| composition | hyperfine field [T], experimental |
|---|---|
| Fe9S11 (smythite, sextet 3 of 3, for Fe, 298 K) | 30 |
| Li0.5Mg0.3Cr1.25Fe1.05O4 (ceramic, spinel, octahedral B site, for Fe, 77 K) | 50 |
| Y2Fe14B (4c site, for Fe, 298 K) | 28 |
| Cu0.5Co0.5Fe1.99Gd0.01O4 (powder, spinel, B (octahedral) site, for Fe, 298 K) | 50 |
| La2Fe14B (16k2 site, for Fe, 298 K) | 30 |
| SrFeO2.86 (site II, Fe(4+δ)+, charge disproportionated, for Fe, 4 K) | 29 |
| GdCu4Al8 (I4/mmm, ThMn12 type, for Gd) | 17 |
| Fe2TiO5 (powder, monoclinic, most probable of distribution, prepared at 750 °C for 20 h in chlorine, possible Cl substitution, for Fe, 298 K) | 32 |